As measured, FePd (P4/mmm, L1_0, average over both species, ordered paramagnetic phase) is found to have a vacancy migration energy of 0.7 eV.
As measured, Ge (200 K) is found to have a vacancy migration energy of 0.5 eV.
Au (monovacancy, diffusion activation energy minus formation energy) was studied experimentally, and its vacancy migration energy equals 0.83 eV.
As measured, Pt (fcc) is found to have a vacancy migration energy of 1.4 eV.